| compound | unit cell, experimental |
|---|---|
| RuSi (cubic, T^4) | a = 4.7 Å |
| CuIr2S4 (Fd-3m, cuproiridisite) | a = 9.92 Å |
| Cs0.5Rb0.5CoF3 (P63/mmc, powder, hexagonal 6-layer perovskite, 80 K) | a = 5.984 Å, c = 14.56 Å |
| Pt (300 K) | a = 3.923 Å |
| RuNb (Pm-3m, β austenite, B2, high-temperature phase) | a = 3.185 Å |
| CuGaS2 (tetragonal) | a = 5.36 Å, c = 10.49 Å |
| Cu9Ga4 (P-43m, D8_3) | a = 8.729 Å |
| Co4(OH)8CoOCl (green cobalt hydroxybromide type) | a = 3.08 Å |
| U (α, orthorhombic) | a = 2.854 Å, b = 5.869 Å, c = 4.956 Å |
| CaCO3 (P63/mmc, vaterite, proposed larger hexagonal cell, P6_3/mmc) | c = 16.98 Å |
| CdFe2O4 (Fd-3m, spinel) | a = 8.748 Å |
| BaSm0.5Nb0.5O3 (tetragonal perovskite, cell of 8 formula units) | c = 8.518 Å |